- DyIr1.1Sn3.6 (cubic, approximate composition): unit cell (measured) a = 13.766 Å
- Tm (P63/mmc, hcp, 298 K): unit cell (measured) a = 3.544 Å, c = 5.573 Å
- Nb3I8 (β, pseudo-hexagonal cell of rhombohedral crystal): unit cell (measured) a = 7.6 Å
- TaC0.38 (β (hexagonal Ta2C)): unit cell (measured) a = 3.101 Å, c = 4.937 Å
- KAlSi3O8 (monoclinic, K-exchanged feldspar, about 98 mol% Or): unit cell (measured) a = 8.595 Å, b = 13.032 Å, c = 7.178 Å
- Sr2Co2O5 (Pm-3m, cubic perovskite, disordered, high-temperature phase, possibly Co-deficient, 1193 to 1213 K): unit cell (measured) a = 3.953 Å
- OsPS (arsenopyrite type, 298 K): unit cell (measured) a = 5.78 Å
- CsEu(SO4)2 (monoclinic, B2 setting, unique axis c): unit cell (measured) a = 9.382 Å, b = 7.751 Å, c = 5.389 Å
- Na0.2Ca0.8Al1.8Si2.2O8 (bytownite): unit cell (measured) a = 8.171 Å, b = 12.869 Å, c = 14.181 Å
- Pb3Fe2TeO9 (cubic perovskite): unit cell (measured) a = 3.981 Å
- LiZrSe2 (along c): unit cell (measured) c = 6.648 Å
- LiCrTiO4 (spinel): unit cell (measured) a = 8.32 Å
- Cd4SiSe6 (α, monoclinic): unit cell (measured) b = 7.355 Å
- FeNi (P4/mmm, tetrataenite): unit cell (measured) a = 2.533 Å, c = 3.582 Å
- Ag2S (α-Ag2S acanthite, P21/n setting, 298 K): unit cell (measured) a = 4.229 Å, b = 6.931 Å, c = 7.862 Å
- TiO0.4N0.6 (Fm-3m, rock-salt, sintered at 1600 C): unit cell (measured) a = 4.25 Å
- Ca5K2(P2O7)3(H2O)6 (hexagonal): unit cell (measured) a = 11.88 Å, c = 9.83 Å
- PdSi (B31): unit cell (measured) a = 6.12 Å, b = 5.59 Å, c = 3.37 Å
- La(OH)3 (P63/m): unit cell (measured) a = 6.547 Å, c = 3.854 Å
- Nb88.8Ni3.7Ti6.5Co0.9 (polycrystal, bcc, Nb-rich phase in multiphase annealed alloy, composition by EDS): unit cell (measured) a = 3.306 Å
- LaBGeO5: unit cell (measured) a = 7.02 Å, c = 6.879 Å
- Sr2SiS4 (monoclinic): unit cell (measured) a = 8.248 Å, b = 6.64 Å, c = 6.556 Å
- CeGa2 (P6/mmm, C32): unit cell (measured) a = 4.31 Å, c = 4.31 Å
- Ni: unit cell (measured) a = 3.523 Å